As measured, Ag41In44Yb15 (2/1 approximant, Tsai-type) is found to have a unit cell of a = 24.88 Å.

Mn2GeS4 (orthorhombic) was studied experimentally, and its unit cell equals a = 12.776 Å.

TiO2 (brookite) was studied experimentally, and its unit cell equals a = 5.449 Å, b = 9.184 Å, c = 5.145 Å.

MgI2 (hP3) was studied experimentally, and its unit cell equals a = 4.15 Å.

As measured, Ni0.58Fe2.42O4 is found to have a unit cell of a = 8.362 Å.

As measured, LiZn0.5Ge1.5O4 (spinel) is found to have a unit cell of a = 8.19 Å.

As measured, SiC (β (cubic)) is found to have a unit cell of a = 4.359 Å.

Na(H3O)((UO2)3(SeO3)2O2)(H2O)4 (larisaite, unique axis c, gamma 90.039 deg) was studied experimentally, and its unit cell equals a = 6.981 Å, b = 7.646 Å, c = 17.249 Å.

As measured, Cu(PO3)2 is found to have a unit cell of a = 9.82 Å, b = 8.899 Å.

CdCr2S4 (Fd-3m, spinel) was studied experimentally, and its unit cell equals a = 10.243 Å.

As measured, Pu (delta', body-centred tetragonal, 738 K) is found to have a unit cell of a = 3.327 Å, c = 4.482 Å.

As measured, ZrC (fcc, 298 K) is found to have a unit cell of a = 4.696 Å.

As measured, Gd4.33Ho4.33(SiO4)6(OH)2 (P63/m, apatite) is found to have a unit cell of a = 9.314 Å, c = 6.701 Å.

As measured, In2Te3 (approximately zincblende type (B3)) is found to have a unit cell of a = 6.16 Å.

NbC (Fm-3m, NaCl type) was studied experimentally, and its unit cell equals a = 4.461 Å.

Ba(Co0.5Re0.5)O3 (perovskite, (NH4)3FeF6 type) was studied experimentally, and its unit cell equals a = 8.086 Å.

IF7 (ordered phase, 128 K) was studied experimentally, and its unit cell equals a = 8.74 Å, b = 8.87 Å, c = 6.14 Å.

As measured, CdS (F-43m, zincblende, 300 K) is found to have a unit cell of a = 5.811 Å.

As measured, Ta2Se3 (Mo2S3 type) is found to have a unit cell of a = 6.495 Å, b = 3.408 Å, c = 9.206 Å.

MoS2Sr0.11(NH3)0.4 was studied experimentally, and its unit cell equals a = 3.2 Å.

As measured, Gd2S3 (I-43d, γ, Th3P4-defect structure) is found to have a unit cell of a = 8.385 Å.

As measured, MnSb2O6 (niobite (columbite) type) is found to have a unit cell of a = 14.18 Å, b = 5.74 Å, c = 5.11 Å.

NbGe0.15 (Pm-3n, A15, Nb-rich limit of Nb3Ge phase at 1600 C) was studied experimentally, and its unit cell equals a = 5.177 Å.

Zr (P63/mmc, hcp) was studied experimentally, and its unit cell equals a = 3.236 Å, c = 5.151 Å.